Experimental results

| compound | bond length [Å], experimental |
|---|---|
| KSb (for Sb-Sb) | 2.81 |
| Zr70Pd30 (amorphous, for Zr-Zr) | 3.2 |
| Na2SiO3 (Cmc21, nonbridging oxygen, for Si-O) | 1.592 |
| MgSe (Fm-3m, rock-salt, for Mg-Se) | 2.73 |
| GaAs (F-43m, zincblende, derived from lattice constant, for Ga-As, 291 K) | 2.449 |
| DyFe3(BO3)4 (P3121, powder, Dy-O3, 11B-enriched, for Dy-O, 300 K) | 2.375 |
| TlBa2(Ca0.83Tl0.17)Cu2O6.75 (P4/mmm, Tl-1212, in-plane Cu-O, for Cu-O, 298 K) | 1.929 |
| KNaPt(CN)4(H2O)3 (C1 site, for Pt-C) | 2.02 |
| Rb6O (P63/m, mean, Rb coordinated by one O, for Rb-O) | 2.7 |
| Cd(HSO4)2(H2SO4)2 (mean S-O (not S-OH) in H2SO4 groups, for S-O) | 1.435 |
| AgNpO2(SeO3) (β, Np(2) neptunyl bond, for Np-O) | 1.853 |
| Mg2SiO4 (Pnma, forsterite, Mg(2)-O(2) bond, for Mg-O, 1323 K) | 2.073 |